Experimental results

W by measurement -> Young's modulus 406 GPa
BeO (ceramic) by measurement -> Young's modulus 378 GPa
Pd (bulk reference value, conventional grain size) by measurement -> Young's modulus 123 GPa
Sn (β (tetragonal)) by measurement -> Young's modulus 44 GPa
Ho (hcp, 300 K) by measurement -> Young's modulus 64.8 GPa
Ag (polycrystal, 300 K) by measurement -> Young's modulus 75.5 GPa
Au (polycrystal) by measurement -> Young's modulus 79.38 GPa
Mo0.72Re0.28 (Im-3m, bcc, nominal Mo-43Re by weight) by measurement -> Young's modulus 347 GPa
Cr by measurement -> Young's modulus 265 GPa
Si3N4 (particulate, typical value) by measurement -> Young's modulus 304 GPa
Si3N4 (ceramic, extrapolated to zero porosity) by measurement -> Young's modulus 340 GPa
B4C (ceramic, technical ceramic) by measurement -> Young's modulus 450 GPa